BiNa is a metal ($E_g$ = 0 eV). For Na2Cr3As3, the bandgap is zero.